Experiment gives LuFeZnO4 (R-3m, (1,1)-type) a unit cell of c = 25.39 Å. Experiment gives Gd(OH)MoO4 (monoclinic, hydrothermally grown) a unit cell of a = 5.28 Å, b = 12.45 Å, c = 6.69 Å. Experiment gives Pb5SO8 (monoclinic) a unit cell of a = 7.297 Å. Experiments find that Mn (complex cubic) has a unit cell of a = 8.894 Å. Experiment gives Ca3SiO5 (R-3m, hatrurite, 1273 K) a unit cell of a = 7.15 Å, c = 25.56 Å. Experiment gives UAu2Si2 (I4/mmm, ThCr2Si2 type, annealed at 500 C) a unit cell of a = 4.229 Å, c = 10.25 Å. Experiments find that Ho3Co4Ge13 (Pm-3n, Y3Co4Ge13 type) has a unit cell of a = 8.742 Å. Experiment gives TbCo3B2 (P6/mmm, 298 K) a unit cell of c = 3.011 Å. Experiment gives KClO3 (monoclinic) a unit cell of a = 4.659 Å, b = 5.601 Å, c = 7.104 Å. Experiments find that NbB2 (P6/mmm, AlB2 type) has a unit cell of a = 3.089 Å, c = 3.303 Å. Experiment gives Pb2Sb2S5 (orthorhombic) a unit cell of a = 19.8 Å. Experiment gives RhMnSb (F-43m, C1_b half-Heusler, 298 K) a unit cell of a = 6.152 Å. Experiments find that ThTe3 (ZrSe3 type, monoclinic, sample composition ThTe2.95) has a unit cell of a = 6.14 Å, b = 4.31 Å, c = 10.44 Å. Experiments find that Ca4Na2La4Si2P4O24(OH)2 (P63/m, apatite) has a unit cell of a = 9.51 Å, c = 7 Å. Experiment gives Br (Cl type, solid, below melting point) a unit cell of a = 6.68 Å, b = 4.49 Å, c = 8.74 Å. Experiment gives As2Te3 (monoclinic) a unit cell of a = 14.3 Å, b = 4.03 Å. Experiments find that NiAs2 (pararammelsbergite, 298 K) has a unit cell of c = 11.419 Å. Experiments find that Mo0.42Re0.58 (P42/mnm, D8b) has a unit cell of a = 9.59 Å, c = 4.97 Å. Experiments find that NdGaO3 has a unit cell of a = 5.44 Å, b = 5.5 Å, c = 7.71 Å. Experiment gives Hg3O2SO4 (trigonal) a unit cell of a = 7.049 Å. Experiments find that CuSbS2 (chalcostibite) has a unit cell of a = 6.02 Å, b = 14.49 Å, c = 3.79 Å. Experiment gives TlSbO3 (P-31c, 2Ha) a unit cell of a = 5.31 Å, c = 14.25 Å. Experiment gives PbMnO2(OH) (quenselite) a unit cell of a = 5.61 Å, b = 5.68 Å, c = 9.16 Å. Experiment gives SnTm3C (Pm-3m, cubic antiperovskite) a unit cell of a = 4.772 Å.